Laboratory data

## Y0.948Tm0.052Se (Fm-3m, rock-salt)
Measured results
unit cell: a = 5.719 Å